| formula | formation enthalpy [kcal/mol], experimental |
|---|---|
| PdCl2 (298 K) | -45.4 |
| Ag2SO4 (298 K) | -170.5 |
| BeF2 | -242.3 |
| V2O4 (298 K) | -342 |